{"formula": "CdTe (4 K)", "source": "experimental", "density [g/cm³]": 5.9}